When CdTe (acceptor, A-centre, for In_Cd-V_Cd complex) is measured, the defect level above the valence band is 0.14 eV. Researchers measured SiC (P63mc, 6H, acceptor, for Ga) and found that its defect level above the valence band is 0.35 eV.